Laboratory data

composition & method & resistivity [μΩ cm] \\
\hline
W (99.9% pure) & experiment & 6.4 \\
LaS1.489 (cation-deficient R3-xS4 phase, metallic conduction, 773 K) & experiment & 6300 \\
Ru (P63/mmc, polycrystal, hcp, 1600 K) & experiment & 47.6 \\
Cu0.9034Zn0.0966 (solid solution) & experiment & 3.91 \\
Cu (electrolytic conductor grade) & experiment & 1.72 \\
SrVO3 (film, perovskite, conductivity) & experiment & 28.6 \\
Pb (ideally pure element, intrinsic part, 80 K) & experiment & 5 \\
Ba (polycrystal, 100 K) & experiment & 8.85 \\
W (150 K) & experiment & 2.1 \\
Nd (293 K) & experiment & 59 \\
Ga (along c, 293 K) & experiment & 54.3 \\
Nb (electrical conductivity) & experiment & 12.5 \\
Pb (80.35 K) & experiment & 5.22 \\
Cu (conductivity, solid at melting point, 1356 K) & experiment & 10.4 \\
SrFe2As2 (approximate, 200 K) & experiment & 500 \\
Fe0.856Ni0.144 (273 K) & experiment & 27.8 \\
Cu (polycrystal, electrolytic tough pitch, 99.9% min, 293 K) & experiment & 1.71 \\
Eu (polycrystal, 78.2 K) & experiment & 60 \\
Ag (electrical conductivity, high-purity, approximate, 300 K) & experiment & 1.47 \\
K (Im-3m, bcc, 273 K) & experiment & 6.1 \\
Tc & experiment & 18 \\
W (1273 K) & experiment & 34 \\
C8Rb (stage 1 graphite intercalation compound, in the basal plane) & experiment & 12 \\
NbSi2 (film, co-sputtered film, 298 K) & experiment & 70 \\
Cu (wrought oxygen-free copper) & experiment & 1.7 \\
Cr3Si (cubic) & experiment & 35 \\
Na0.02Pb0.98 (373 K) & experiment & 35.8 \\
Zr (P63/mmc, hcp, 293 K) & experiment & 42.1 \\
Ni0.75Rh0.25 & experiment & 42.6 \\
Tc (polycrystal, 573.2 K) & experiment & 33.3 \\
Cu (commercial purity, grade T1) & experiment & 1.7 \\
Tm (along c, 298 K) & experiment & 46 \\